Reported measurements

composition & method & Curie temperature [K] \\
\hline
DyCu0.4Zn0.6 & experiment & 58 \\
ErRh1.1Sn3.6 (reentrant superconductor, no true long-range order) & experiment & 0.46 \\
Fe2N0.78 (hcp) & experiment & 398 \\
EuS (film, ultrathin, about 1 nm thick, reduced from bulk; approximate) & experiment & 10 \\
Ni2MnGa (cubic Heusler, nearly stoichiometric) & experiment & 376 \\
CuMg0.5Mn1.5O4 & experiment & 57 \\
La0.7Sr0.3Mn0.9Fe0.1O3 (polycrystal, nanocrystalline grains) & experiment & 264.82 \\
Sr0.9Ce0.1Fe10Al2O19 (P63/mmc, M-type hexaferrite) & experiment & 620 \\